Laboratory data

By experiment, one obtains for Fe (99.9% Fe, wrought, 289 K) a density of 7.9 g/cm³. Measurements on Ca(UO2)6(OH)14(H2O)4 (becquerelite) yield a density of 5 g/cm³. Measurements on U6Mn yield a density of 18 g/cm³. By experiment, one obtains for BaCeO3 (tetragonal) a density of 6.4 g/cm³. By experiment, one obtains for CaMg(CO3)2 (dolomite, specific gravity, 298 K) a density of 2.9 g/cm³. Measurements on Zr yield a density of 6.6 g/cm³. By experiment, one obtains for SnO (tetragonal, 273 K) a density of 6.4 g/cm³. By experiment, one obtains for CdS (hexagonal 6mm) a density of 4.8 g/cm³.